Xe (solid) | measured | melting point 162 K
Te (P3121, A8) | measured | melting point 722.6 K
Mo (Im-3m, bcc) | measured | melting point 2890 K
AsI3 | measured | melting point 419.2 K
P4S10 | measured | melting point 561.15 K
AlSb (cubic, approximate) | measured | melting point 1335 K
CrI2 | measured | melting point 1129 K
Cu5Gd (incongruent) | measured | melting point 1198 K
NaHg (incongruent) | measured | melting point 485.4 K
HgIn2Te4 (defect chalcopyrite (uncertain)) | measured | melting point 980 K
Ta | measured | melting point 3280 K
HgCl2 | measured | melting point 555.1 K
ClNO2 (solid) | measured | melting point 128.15 K
Ru2Si3 | measured | melting point 1973 K
Se | measured | melting point 491 K
InSb | measured | melting point 797 K